Laboratory data

KMg3AlSi3O10F2 (ceramic, fluorophlogopite) | measured | unit cell a = 5.308 Å, b = 9.183 Å
Ag2MoO4 (Fd-3m, β, cubic spinel) | measured | unit cell a = 9.318 Å
CsCl0.8Br0.2 (Fm-3m, Fm3m (rock-salt), 833 K) | measured | unit cell a = 7.06 Å
YbI2 | measured | unit cell a = 4.503 Å, c = 6.972 Å
NdAlO3 (perovskite, cubic or pseudocubic cell) | measured | unit cell a = 3.752 Å
Cu8SiS6 (cubic) | measured | unit cell a = 9.81 Å
KAlSi3O8 (triclinic K-feldspar, diagenetic, natural) | measured | unit cell c = 7.21 Å
Pr5Ga3 (I4/mcm, W5Si3 type) | measured | unit cell a = 12.48 Å, c = 5.488 Å
NaAlSiO4 (polycrystal, calcium ferrite type, quenched to ambient pressure, 298 K) | measured | unit cell c = 2.735 Å
LaCu4Al (P6/mmm, CaCu5 type) | measured | unit cell a = 5.238 Å, c = 4.189 Å
PuU (powder, zeta, pseudocubic cell, axial ratio unity, 298 K) | measured | unit cell a = 10.664 Å
La0.7Ca0.3MnO3 (film, pseudocubic, out-of-plane (00l), on (100) LaAlO3, annealed in argon at 900 C, along c) | measured | unit cell c = 3.844 Å
ZnAl2O4 (Fd-3m, gahnite (spinel)) | measured | unit cell a = 8.101 Å
CaCO3 (R-3c, calcite, natural white calcite, minor impurities) | measured | unit cell a = 4.98 Å, c = 17.009 Å
MnSO4 (powder, α) | measured | unit cell c = 6.846 Å
Au3Cu (cubic, ordered) | measured | unit cell a = 3.98 Å
K3Na8Fe(SO4)6(NO3)2(H2O)6 (R-3, ungemachite) | measured | unit cell a = 10.898 Å, c = 24.989 Å
Tb3Al2 (P42/mnm, Zr3Al2 type) | measured | unit cell a = 8.255 Å, c = 7.568 Å
CuAlGeSe4 (tetragonal, cell with c = 538.9 pm) | measured | unit cell a = 5.566 Å
RhSb2 (CoSb2 type) | measured | unit cell a = 6.616 Å, b = 6.56 Å, c = 6.686 Å
Mn4B (D1f) | measured | unit cell a = 14.53 Å, b = 7.29 Å, c = 4.21 Å
ZrSiO4 (zircon) | measured | unit cell a = 6.61 Å, c = 6.01 Å
LiSrAlF6 (P-31c, Cr3+-doped laser crystal) | measured | unit cell a = 5.084 Å, c = 10.21 Å
NiZnTiO4 (Fd-3m, spinel) | measured | unit cell a = 8.42 Å